Reported measurements

| formula | refractive index, measured |
|---|---|
| CaMgSiO4 (at 589 nm, monticellite, least principal value) | 1.651 |
| Sr9Mg(PO3OH)(PO4)6 (R3c, at 589 nm, strontiowhitlockite, natural mineral with some Ca, Ba, Mn, Fe, in the basal plane) | 1.601 |
| Na3K(AlSiO4)4 (P63, at 589 nm, nepheline, in the basal plane) | 1.537 |
| S (Fddd, at 589 nm, orthorhombic, middle principal value) | 2.037 |
| Rb2Ni(SO4)2(H2O)6 (at 687 nm, middle principal value) | 1.4934 |
| NH4ClO4 (at 589 nm, orthorhombic, middle principal value) | 1.4833 |
| ZnS (at 1060 nm) | 2.289 |
| KH2PO4 (at 633 nm, approximate) | 1.5 |
| TiO2 (film, at 550 nm, substrate at 533 K) | 2.55 |
| SiO2 (at 589.3 nm, quartz, 293 K) | 1.553 |
| AgCl0.25Br0.75 (at 10600 nm, cubic) | 2.21 |
| LiSiAlO4 (at 589 nm, biaxial form, least principal value) | 1.575 |
| SrS (long-wavelength limit, n infinity) | 1.927 |
| Mg5(CO3)4(OH)2(H2O)5 (at 589 nm, dypingite, least principal value) | 1.508 |
| ZrO2 (infrared) | 1.9 |
| InP (at the band gap energy) | 3.45 |